Laboratory data

- Eu0.63Sn0.38Mo6S6.93 (Chevrel phase): superconducting temperature (measured) 8 K
- YbBa2Cu3O7 (approximate): superconducting temperature (measured) 90 K
- ErNi2B2C (body-centred tetragonal): superconducting temperature (measured) 11 K
- TiRuP (P-62m, ordered Fe2P type, onset, arc-melted): superconducting temperature (measured) 1.3 K
- Ti2Nb: superconducting temperature (measured) 9 K
- Nb0.75Ti0.25 (Im-3m, bcc): superconducting temperature (measured) 10 K
- Nb0.9967N0.0033 (N in solution, quenched from 1200 C): superconducting temperature (measured) 9.1 K
- SmBa2Cu3O7 (ceramic, zero resistance, oxygen content given only as O(9-y)): superconducting temperature (measured) 86 K